Measured properties

Experiments find that CdS (film, hexagonal, direct, annealed 1 h in air at 350 C, trace CdO, transmittance) has an optical gap of 2.42 eV. Experiment gives C0.8951B0.0604O0.0445 (amorphous, film, ta-C:B, E04 gap, 6.04 at% B, optical absorption) an optical gap of 1.23 eV. Experiment gives Bi2(Te0.60Se0.40)3 (film, 1.1e+19 carriers per cm³, n-type, not corrected for Burstein-Moss shift, FTIR transmission, 298 K) an optical gap of 0.32 eV. Experiments find that As20Sb20S60 (amorphous, film, indirect allowed Tauc fit, after 532 nm laser illumination, optical transmission, 298 K) has an optical gap of 1.87 eV. Experiment gives MoO3 (film, CVD at 200 C, annealed at 500 C, approximate, Tauc plot) an optical gap of 3.45 eV. Experiments find that Ag8SnSe6 (absorption edge, 295 K) has an optical gap of 0.83 eV. Experiments find that P (film, black phosphorus (phosphorene), 5 layers thick, photoluminescence peak, photoluminescence) has an optical gap of 0.8 eV. Experiments find that C (diamond, indirect absorption edge, pure natural crystal) has an optical gap of 5.46 eV. Experiments find that In4Sn3O12 (film, rough estimate from transmission spectrum, degenerate n-type sputtered film, optical transmission) has an optical gap of 3.5 eV. Experiment gives CdTe (film, CdCl2-treated solar cell absorber, spectral response edge) an optical gap of 1.45 eV. Experiments find that ZnSiAs2 has an optical gap of 1.75 eV. Experiment gives (Ga0.57In0.43)2O3 (film, β (monoclinic), approximate value, PLD film) an optical gap of 4.1 eV. Experiment gives AlN (film, direct, sputtered at 40% nitrogen, Tauc plot, 298 K) an optical gap of 5.67 eV. Experiments find that HgGa2Se4 (I-4, ordered vacancy compound, unpolarized, if data analysed as direct transitions, optical absorption) has an optical gap of 1.95 eV. Experiment gives GeTe (amorphous, Tauc extrapolation, quadratic law, optical absorption, 298 K) an optical gap of 0.7 eV. Experiment gives SnS (film, direct transition, approximate, p-type) an optical gap of 1.5 eV. Experiments find that C0.65H0.35 (amorphous, film, a-C:H, ion beam sputtered in 88% H2, optical absorption) has an optical gap of 1.2 eV. Experiments find that GaSb (approximate transmission edge) has an optical gap of 0.69 eV. Experiments find that InP (film, 5.5e+19 carriers per cm³, n-type, Se-doped, Burstein-Moss shifted photoluminescence edge, photoluminescence edge, 300 K) has an optical gap of 1.63 eV. Experiments find that ZnO (P63mc, film, wurtzite, annealed nanorod film on plain glass, 1 M NH4OH bath, UV-Vis reflectance Tauc plot) has an optical gap of 3.32 eV. Experiment gives ZrScW2PO12 (Pbcn, orthorhombic, direct-gap Tauc extrapolation, UV-vis absorption, 298 K) an optical gap of 3.23 eV. Experiment gives SnO2 (P42/mnm, rutile, direct, E perpendicular to c, in the basal plane, 298 K) an optical gap of 3.48 eV. Experiments find that MoO3 (orthorhombic layer structure, Pbnm, E parallel to c, from absorption coefficient squared vs photon energy, optical absorption, along c, 298 K) has an optical gap of 2.8 eV. Experiments find that In2S3 (film, Sn-doped, Sn:In 0.25%, direct, 300 nm thick, Tauc plot) has an optical gap of 2.71 eV.